{"formula": "Si (donor, interstitial Fe, substitutional B, configuration 1, for Fe-B pair)", "source": "experimental", "defect level above the valence band [eV]": 0.1}